Q: What bulk modulus has been measured for AmO2?
A: 205 GPa.

Q: What bulk modulus has been measured for MgSiO3 (bridgmanite, isothermal, from equation-of-state fit, 300 K)?
A: 256.7 GPa.

Q: What bulk modulus has been measured for MgGeO3 (ilmenite)?
A: 187 GPa.

Task: give the experimental result for KI (Fm-3m, NaCl type, mean cation polyhedral modulus, equals crystal's by symmetry).
Answer: bulk modulus 12.4 GPa

Task: give the experimental result for Cu0.9829Ge0.0171.
Answer: bulk modulus 133.2 GPa

Q: What bulk modulus has been measured for TeO2?
A: 46 GPa.

Q: What bulk modulus has been measured for Zn (isothermal, 400 K)?
A: 55.9 GPa.

Q: What bulk modulus has been measured for Mg2SiO4 (forsterite, 298 K)?
A: 129 GPa.

Task: give the experimental result for Nd.
Answer: bulk modulus 31.8 GPa

Task: give the experimental result for B4C (rhombohedral, 298 K).
Answer: bulk modulus 254 GPa

Q: What bulk modulus has been measured for MgSiO3 (majorite)?
A: 165.6 GPa.

Q: What bulk modulus has been measured for MnO (adiabatic, isotropic average, 500 K)?
A: 144.8 GPa.

Task: give the experimental result for Al2O3 (R-3c, corundum, adiabatic, Voigt-Reuss-Hill average, 298 K).
Answer: bulk modulus 251.9 GPa

Q: What bulk modulus has been measured for Si (low-temperature limit)?
A: 99.22 GPa.

Q: What bulk modulus has been measured for KMgF3 (adiabatic)?
A: 75.1 GPa.

Q: What bulk modulus has been measured for FeF2 (P42/mnm, rutile)?
A: 101 GPa.